{"formula": "PtV2.5 (A15)", "source": "measured", "superconducting temperature [K]": 1.36}
{"formula": "V (bulk, at one atmosphere)", "source": "measured", "superconducting temperature [K]": 5.4}